Reported measurements

[measured] NiO (film, 10 monolayer (100) film on MgO(100), below bulk): Néel temperature = 430 K
[measured] FeClMoO4 (tetragonal layered, 3D ordering): Néel temperature = 69.2 K